LuNi2B2C (77 K) | measured | elastic constant C44 60 GPa
CdS (P63mc, greenockite, constant electric field, 298 K) | measured | elastic constant C44 15 GPa
Al | measured | elastic constant C44 32 GPa
Si (Fd-3m, diamond, 1477 K) | measured | elastic constant C44 70 GPa
CsAl(SO4)2(H2O)12 (298 K) | measured | elastic constant C44 8.4 GPa
Mg1.8Fe0.2SiO4 (olivine, 1100 K) | measured | elastic constant C44 53 GPa
Pb0.50Sn0.50Te (Fm-3m, NaCl structure, 298 K) | measured | elastic constant C44 13 GPa
Cu3Au (fcc, ordered) | measured | elastic constant C44 66 GPa
H2O (ice, adiabatic, artificial ice, corrected to -16 C, 257 K) | measured | elastic constant C44 2.9 GPa
SiO2 (amorphous, isotropic solid) | measured | elastic constant C44 31 GPa
Al (cubic, 298 K) | measured | elastic constant C44 28 GPa
MgO (Fm-3m, periclase) | measured | elastic constant C44 157 GPa